Laboratory data

HfO2 (tetragonal, theoretical full density) | experimental | density 10.01 g/cm³
Ag3AsS3 (C2/c, xanthoconite, calculated from X-ray cell) | experimental | density 5.53 g/cm³
TbS (Fm-3m, NaCl type) | experimental | density 7.56 g/cm³
Ce (β, 293 K) | experimental | density 6.688 g/cm³
Mn5Al4Si5O21(H2O)3 (sursassite) | experimental | density 3.256 g/cm³
AsS (realgar, from specific gravity) | experimental | density 3.56 g/cm³
U0.8Pu0.2O2 (Fm-3m, fluorite, theoretical density) | experimental | density 11.04 g/cm³
NiAl | experimental | density 5.88 g/cm³